Experimental results

When Co1.6Zn0.4TiO4 (Fd-3m, ceramic, spinel) is measured, the Curie temperature is 40 K.
Researchers measured Ni91.0Co0.4Al8.3 (polycrystal) and found that its Curie temperature is 410 K.
When CuCr2O4 (spinel, ferrimagnetic ordering) is measured, the Curie temperature is 150 K.
When Fe2Cr0.97Mn0.03Al (B2 type, disordered) is measured, the Curie temperature is 358 K.
When MnGeN2 (Pna21, weak ferromagnet) is measured, the Curie temperature is 448 K.
When NdPt2 is measured, the Curie temperature is 6.7 K.
Researchers measured Sr2CrWO6 (Fm-3m, double perovskite) and found that its Curie temperature is 458 K.
When Ni47.8Mn30.8Ga21.4 (film, austenite, in 0.1 kOe field, nominal 100 nm film) is measured, the Curie temperature is 371.4 K.